Measurements on Cu (typical commercial-purity value) yield a Poisson's ratio of 0.36. By experiment, one obtains for Fe72.5Ga27.5 (Fm-3m, DO3, along [100]) a Poisson's ratio of 0.488. Measurements on Al2O3 (alumina of density 3800 kg/m3, not fully dense, 293 K) yield a Poisson's ratio of 0.24. By experiment, one obtains for Fe (cubic, 298 K) a Poisson's ratio of 0.2945. Measurements on Al2O3 (R-3c, α-Al2O3, Hill average of single-crystal constants, 298 K) yield a Poisson's ratio of 0.236. By experiment, one obtains for SiC (polycrystal, CVD, 99.9995% purity) a Poisson's ratio of 0.21. By experiment, one obtains for C (amorphous, film, amorphous diamond-like carbon) a Poisson's ratio of 0.17. Measurements on SiC (F-43m, β) yield a Poisson's ratio of 0.18.